Reported measurements

Experiments find that Ge (donor, low temperature, for Sb) has a defect level below the conduction band of 9.6 meV. Experiments find that Si (donor, thermal ionisation energy, for Bi) has a defect level below the conduction band of 69 meV. Experiments find that Si (donor, Er-related defect, thermal activation energy of photocurrent, for Er) has a defect level below the conduction band of 170 meV. Experiments find that CdTe (donor, Cd site, tentative identification, extrapolated from excited-state shifts, for Ga) has a defect level below the conduction band of 13.88 meV. Experiment gives ZnO (donor, Zn site, for In) a defect level below the conduction band of 63.2 meV. Experiments find that GaAs (zincblende, donor, Ga site, 1s ground state, for Si) has a defect level below the conduction band of 5.84 meV. Experiments find that Si (donor, substitutional, for Bi) has a defect level below the conduction band of 69 meV. Experiments find that GaP (F-43m, zincblende, donor, P site, for Te) has a defect level below the conduction band of 89.8 meV. Experiments find that Al0.45Ga0.55As (film, deep donor (DX centre), apparent ionisation energy, LPE, for Sn) has a defect level below the conduction band of 130 meV. Experiments find that GaAs (shallow donor, for S) has a defect level below the conduction band of 5.87 meV. Experiment gives ZnSe (donor, for F) a defect level below the conduction band of 28.2 meV.